Reported measurements

According to lab measurements, ZnS (2p1/2, for Zn) has a core-level binding energy of 1044.2 eV.
In the laboratory, LiMn2O4 (spinel, Mn3+ component, minor second phase, for Mn) shows a core-level binding energy of 641.27 eV.
In the laboratory, Mg0.23Zn0.77O (P63mc, film, wurtzite, 2p3/2, for Zn) shows a core-level binding energy of 1021.2 eV.
In the laboratory, Fe2O3 (O 1s, component peak on worn CrMoN film surface, for O) shows a core-level binding energy of 529.7 eV.
According to lab measurements, Pb (5p3/2, for Pb) has a core-level binding energy of 83.2 eV.
In the laboratory, Pt0.8Fe0.2 ((111) face, 4f7/2, surface level, lower of two, for Pt) shows a core-level binding energy of 70.5 eV.
In the laboratory, Au (4f line, used as calibration reference, for Au) shows a core-level binding energy of 84 eV.
According to lab measurements, YBa2Cu3O7 (ceramic, orthorhombic, O 1s, lower-energy peak, etched surface under Au film, for O) has a core-level binding energy of 529.6 eV.